{"formula": "Al0.0090Mg0.9910 (293 K)", "source": "measured", "resistivity [μΩ cm]": 6.25}